Measured properties

[experimental] InSb (film, 1.1e+16 carriers per cm³, n-type, undoped, 3.5 um epilayer on GaAs, Hall): electron mobility = 3.9 m²/(V s)
[experimental] Te (300 K): electron mobility = 0.12 m²/(V s)
[experimental] InSb (film, 2e+16 carriers per cm³, n-type MBE layer on GaAs, 5 um thick, Hall, 300 K): electron mobility = 4.1 m²/(V s)
[experimental] HgSe (F-43m, zincblende, 298 K): electron mobility = 1.8 m²/(V s)